- Nb3Sn (zero magnetic field): superconducting temperature (experimental) 18 K
- YBa2Cu3O7 (film, zero resistance, polycrystalline laser-ablated film on SrTiO3): superconducting temperature (experimental) 85 K
- HgBa2Ca2Cu3O8 (Hg-1223, record value at ambient pressure): superconducting temperature (experimental) 135 K
- Ba0.6K0.4BiO3 (K content approximate): superconducting temperature (experimental) 31 K
- PbMo6Se8 (Chevrel): superconducting temperature (experimental) 3.6 K
- PbMo6S8 (ceramic, Chevrel phase, approximate value, zero field): superconducting temperature (experimental) 13 K
- Mg0.47Tl0.53: superconducting temperature (experimental) 2.8 K
- La (α): superconducting temperature (experimental) 4.9 K
- Bi2Sr2CaCu2O8 (Bi2212, near optimally doped, submicron mesa of 10 intrinsic junctions): superconducting temperature (experimental) 89 K
- HgBa2Ca2Cu3O8 (Hg-1223, oxygen excess of unstated delta): superconducting temperature (experimental) 135 K
- K2RbC60 (Fm-3m, fcc): superconducting temperature (experimental) 23 K
- Ti0.75Mo0.25 (β, resistive value, higher than calorimetric; axis intercept of Al-addition curve): superconducting temperature (experimental) 4.2 K
- NbSiAs (P4/nmm, PbFCl type): superconducting temperature (experimental) 8.2 K
- EuFe2(As0.79P0.21)2: superconducting temperature (experimental) 24 K
- TiO (Fm-3m, NaCl structure, with random lattice vacancies, almost 14%): superconducting temperature (experimental) 0.7 K
- YB6 (Pm-3m, CaB6 type, onset): superconducting temperature (experimental) 8.4 K